Reported measurements

## KAlSi3O8 (orthoclase (adularia), along principal axis III in (010), perpendicular to axis I, 298 K)
Experimental results
linear thermal expansion coefficient: -1.8 10⁻⁶/K

## C (Fd-3m, diamond, 1273 K)
Experimental results
linear thermal expansion coefficient: 5.3 10⁻⁶/K

## Al2O3 (sapphire, along c)
Experimental results
linear thermal expansion coefficient: 7 10⁻⁶/K

## C (amorphous, vitreous (glassy) carbon, as carbonized, density 1.54 g/cm3 with closed nanopores, 293 to 473 K)
Experimental results
linear thermal expansion coefficient: 3.5 10⁻⁶/K

## Mg(OH)2 (brucite, in the basal plane, 298 K)
Experimental results
linear thermal expansion coefficient: 11.6 10⁻⁶/K

## Al2O3 (ceramic, dense, 99.5% Al2O3, 298 to 973 K)
Experimental results
linear thermal expansion coefficient: 7.7 10⁻⁶/K

## SiC (ceramic, α, sintered)
Experimental results
linear thermal expansion coefficient: 4.8 10⁻⁶/K

## YAlO3 (orthorhombic perovskite, along b)
Experimental results
linear thermal expansion coefficient: 4.3 10⁻⁶/K

## Al2O3 (R-3c, ceramic, α (corundum), 99% Al2O3 ceramic)
Experimental results
linear thermal expansion coefficient: 6.7 10⁻⁶/K

## LaF3 (hexagonal, along c)
Experimental results
linear thermal expansion coefficient: 11 10⁻⁶/K

## Al0.997Zr0.003 (polycrystal, rapidly quenched foil, 1.0 wt% Zr, 423 K)
Experimental results
linear thermal expansion coefficient: 24.32 10⁻⁶/K

## Mg2Al4Si5O18 (ceramic, cordierite, bulk density 2.3 g/cm3, 0-1% water absorption, 298 to 1173 K)
Experimental results
linear thermal expansion coefficient: 3.7 10⁻⁶/K

## LaCu3Fe3MnO12 (A-site ordered perovskite, mean over negative-expansion range near room temperature)
Experimental results
linear thermal expansion coefficient: -1.1 10⁻⁶/K

## C (graphite, along a, 100 K)
Experimental results
linear thermal expansion coefficient: -0.4 10⁻⁶/K

## Pb3MgNb2O9 (cubic perovskite)
Experimental results
linear thermal expansion coefficient: 10 10⁻⁶/K

## Hf (P63/mmc, hcp, cold worked, 293 to 1144 K)
Experimental results
linear thermal expansion coefficient: 5.689 10⁻⁶/K

## KGd(WO4)2 (Nd-doped, along b)
Experimental results
linear thermal expansion coefficient: 1.6 10⁻⁶/K

## TaC
Experimental results
linear thermal expansion coefficient: 6.46 10⁻⁶/K

## Si (polycrystal, polysilicon film)
Experimental results
linear thermal expansion coefficient: 2.8 10⁻⁶/K

## ThC0.76 (above superstructure formation at 750-800 C, 1073 K)
Experimental results
linear thermal expansion coefficient: 18.4 10⁻⁶/K

## Ta2O5 (300 to 673 K)
Experimental results
linear thermal expansion coefficient: 0.8 10⁻⁶/K

## ZrW2O8 (film, cubic, on quartz, sputtered, annealed; average across phase transition, 288 to 973 K)
Experimental results
linear thermal expansion coefficient: -10.08 10⁻⁶/K

## GeO2 (amorphous, mean coefficient)
Experimental results
linear thermal expansion coefficient: 7.7 10⁻⁶/K

## Al2O3 (sapphire, along c)
Experimental results
linear thermal expansion coefficient: 8.33 10⁻⁶/K

## Ti0.497Ni0.503 (austenite, shape-memory fiber)
Experimental results
linear thermal expansion coefficient: 11 10⁻⁶/K

## W (3000 K)
Experimental results
linear thermal expansion coefficient: 9.12 10⁻⁶/K

## Al2O3 (R-3c, corundum (ruby), Cr-doped (ruby))
Experimental results
linear thermal expansion coefficient: 6.7 10⁻⁶/K

## CsBr (Pm-3m, CsCl structure, 800 K)
Experimental results
linear thermal expansion coefficient: 68.6 10⁻⁶/K

## Zr (approximate value, near room temperature)
Experimental results
linear thermal expansion coefficient: 5.58 10⁻⁶/K

## Mo (mean coefficient, 273 to 373 K)
Experimental results
linear thermal expansion coefficient: 5.2 10⁻⁶/K

## NbC (293 to 1373 K)
Experimental results
linear thermal expansion coefficient: 6.65 10⁻⁶/K

## NaF (Fm-3m, NaCl type)
Experimental results
linear thermal expansion coefficient: 36 10⁻⁶/K